{"formula": "Ni (polycrystal, bulk metallurgical metal)", "source": "experimental", "Vickers hardness [kgf/mm²]": 80}
{"formula": "Mo (polycrystal, commercial-purity tube, vacuum annealed 1200 C 2 h)", "source": "experimental", "Vickers hardness [kgf/mm²]": 187}
{"formula": "Ce", "source": "experimental", "Vickers hardness [kgf/mm²]": 24}
{"formula": "Mo0.176W0.824 (186 K)", "source": "experimental", "Vickers hardness [kgf/mm²]": 473}
{"formula": "CuInS2 (I-42d, roquesite, chalcopyrite type, 100 g load)", "source": "experimental", "Vickers hardness [kgf/mm²]": 241}
{"formula": "Pt0.932Mn0.068 (2 wt% solute, solution-treated and water-quenched)", "source": "experimental", "Vickers hardness [kgf/mm²]": 102}
{"formula": "MoSi2 (tetragonal, 300 g load)", "source": "experimental", "Vickers hardness [kgf/mm²]": 1097}
{"formula": "SiC (ceramic, typical structural ceramic, HV0.5)", "source": "experimental", "Vickers hardness [kgf/mm²]": 2500}
{"formula": "SiC (ceramic, sintered, HV0.1)", "source": "experimental", "Vickers hardness [kgf/mm²]": 2500}
{"formula": "Pt0.958W0.042 (annealed at 1200 C)", "source": "experimental", "Vickers hardness [kgf/mm²]": 133}
{"formula": "HfB2 (film, boride layer grown by boriding the metal)", "source": "experimental", "Vickers hardness [kgf/mm²]": 2900}
{"formula": "Al2O3 (corundum)", "source": "experimental", "Vickers hardness [kgf/mm²]": 2402}
{"formula": "GdTaO4 (M)", "source": "experimental", "Vickers hardness [kgf/mm²]": 610}
{"formula": "Si3N4 (ceramic, commercial HIPed ceramic)", "source": "experimental", "Vickers hardness [kgf/mm²]": 1550}
{"formula": "NbC (Fm-3m, fcc B1, VHN50)", "source": "experimental", "Vickers hardness [kgf/mm²]": 2400}
{"formula": "Ta (polycrystal, nanocrystalline, 170 nm grains, hot-pressed mechanically milled powder)", "source": "experimental", "Vickers hardness [kgf/mm²]": 584}